compound, source, linear thermal expansion coefficient [10⁻⁶/K]
"BaGdCo2O6 (double perovskite, oxygen-deficient (O6-delta), high-temperature range, may include chemical expansion, 873 to 1173 K)", lab-measured, 19.6